formula, source, superconducting temperature [K]
Gd1.2Mo6Se8, measured, 5.5
"Bi2Sr2Ca2Cu3O10 (film, high-Tc phase (2223), zero resistance, as-deposited film, estimated Bi content 1.99, oxygen content not determined)", measured, 76